Reported measurements

Bi2ZnB2O7 (orthorhombic, 298 K) was studied experimentally, and its elastic constant C23 equals 69 GPa.